Measured properties

[measured] CaAl2Si2O8 (P-1, anorthite, mean of T1moi site, for Al-O): bond length = 1.741 Å
[measured] Fe2O3 (R-3c, α, shorter of two Fe-O distances, for Fe-O): bond length = 1.945 Å
[measured] SnTe (Fm-3m, NaCl type, for Sn-Te): bond length = 3.14 Å
[measured] Dy4B4O11F2 (C2/c, average within BO3 groups, for B-O): bond length = 1.376 Å
[measured] VF2 (rutile type, four of the six M-X bonds, for V-F): bond length = 2.092 Å
[measured] Cu0.213Cr0.752Fe2.035O4 (Fd-3m, powder, spinel, mean over mixed cations on octahedral B site, for B-O, 298 K): bond length = 2.057 Å
[measured] Mn3Zn0.99N (Pm-3m, polycrystal, antiperovskite, for Mn-N, 295 K): bond length = 1.9503 Å
[measured] Mn1.5Fe0.5PO4(OH) (P21/c, triploidite, shortest bond at P(2) site, P(2)-O(8), for P-O): bond length = 1.511 Å
[measured] PbS (Fm-3m, NaCl type, for Pb-S): bond length = 2.97 Å
[measured] Na7Zr6F31 (average Zr-F, eight-coordinate Zr, for Zr-F): bond length = 2.113 Å
[measured] CuSO4(H2O)5 (water-sulfate bond with O...O 2.99 A, for O-H): bond length = 0.96 Å
[measured] PrFeO3 (Pnma, shortest of three Fe-O distances, for Fe-O): bond length = 2.001 Å